Values from experiment

| compound | linear thermal expansion coefficient [10⁻⁶/K], experimental |
|---|---|
| SiO2 (amorphous, fused quartz, 273 to 373 K) | 0.504 |
| Th0.9Gd0.1O1.95 (293 to 1473 K) | 9.41 |
| LiSrAlF6 (P-31c, Cr3+-doped laser crystal, along a) | 25 |
| RbH2AsO4 (mean from transition temperature to 25 C, along a, 110 to 298 K) | 14.3 |
| Zr2SnC (polycrystal, 211 MAX phase) | 8.3 |
| MgSiO3 (orthoenstatite, mean up to 1000 C, approximate) | 12 |
| B4Si | 6 |
| SiO2 (amorphous, vitreous, 800 K) | 0.54 |
| ZrSiO4 (I41/amd, ceramic, zircon, not stated whether mean up to T, 773 K) | 3 |
| KH2PO4 (along c, 250 K) | 41 |
| H2O (ice, 273 K) | 53 |
| NbB2 (P6/mmm) | 8 |
| Au (fcc, 373 K) | 14.16 |
| CaF2 (293 to 573 K) | 23 |
| Tl0.22Co4Sb12 (Im-3, skutterudite, 298 to 723 K) | 7.4 |
| MnO (Fm-3m, NaCl type, mean coefficient on heating, labelled alpha-1000) | 14.1 |
| SiO2 (low cristobalite, 273 to 473 K) | 24.3 |
| NaCl (Fm-3m, NaCl type, 300 K) | 40.5 |
| Ag (mean, from total elongation 0-100 °C, 273 to 373 K) | 19.5 |
| ThC (Fm-3m, rock-salt, mean up to 1270 K) | 7.8 |
| VC (Fm-3m, B1) | 7.2 |
| Al2O3 (273 to 873 K) | 7.33 |
| NiFe2O4 (spinel, listed for 800 °C) | 10.8 |
| CaS (Fm-3m, NaCl type, 273 to 1123 K) | 14.7 |
| MgCr2O4 (Fd-3m, spinel) | 9 |
| ZrO2 (P21/c, polycrystal, monoclinic, transformed cubic single crystal, first cycle, 293 to 1453 K) | 8.12 |
| Ru (along a, 600 K) | 6.8 |
| V (273 to 1473 K) | 8.5 |
| Y2O3 | 6.6 |
| MgSiO3 (mean over a temperature range) | 10.8 |
| RbCl (Fm-3m, NaCl type) | 36 |
| LiCaAlF6 (P-31c, lightly Cr-doped, along c) | 3.6 |